Li0.1Mn0.9Se (ferromagnetic only between 70 and 110 K) | experimental | Curie temperature 110 K